Experimental results

## Al2O3 (at 589 nm, α)
Measured results
refractive index: 1.765

## Na2CO3 (at 589 nm, natrite, least principal value)
Measured results
refractive index: 1.41

## BaSO4 (Pnma, at 687 nm, baryte, least principal value, 291 K)
Measured results
refractive index: 1.6326

## HgO (at 671 nm, montroydite, least principal value)
Measured results
refractive index: 2.37

## KHSO4 (anisotropic crystal)
Measured results
refractive index: 1.48

## Ca4Nb6Si5O24(OH)10(H2O)5 (at 589 nm, mongolite, tetragonal, along c)
Measured results
refractive index: 1.74

## CaF2 (at 589.2 nm, synthetic, 328 K)
Measured results
refractive index: 1.4335

## FeWO4 (P2/c, at 589 nm, ferberite, greatest principal value)
Measured results
refractive index: 2.414

## ZrO2 (film, at 550 nm)
Measured results
refractive index: 2.05

## FePO4(H2O)2 (at 589 nm, strengite, middle principal value)
Measured results
refractive index: 1.732

## CuFe2(SO4)4(H2O)6 (at 589 nm, ransomite, least principal value)
Measured results
refractive index: 1.631

## NaF (at 768 nm)
Measured results
refractive index: 1.3231

## SbNbO4 (at 589 nm, stibiocolumbite, middle principal value)
Measured results
refractive index: 2.419

## RbAlSiO4 (at 589 nm, hexagonal, nepheline type, in the basal plane)
Measured results
refractive index: 1.53

## BaMgF4 (at 530 nm, middle principal value)
Measured results
refractive index: 1.467

## K2PtF6 (least principal value)
Measured results
refractive index: 1.498